UNiAl (P-62m, ZrNiAl type) | measured | Néel temperature 19 K
CsNiF3 (hexagonal) | measured | Néel temperature 2.7 K
Mn3B4 (Immm, Ta3B4 type) | measured | Néel temperature 392 K
Mn5Si3 (orthorhombic, lower transition, collinear to non-collinear antiferromagnetism) | measured | Néel temperature 68 K
FeNb3S6 | measured | Néel temperature 45 K
UPd2Al3 (hexagonal) | measured | Néel temperature 14.5 K
(Mn0.9925Fe0.0075)2O3 (approximate value) | measured | Néel temperature 80 K
NdB6 (Pm-3m, CaB6 type) | measured | Néel temperature 7.89 K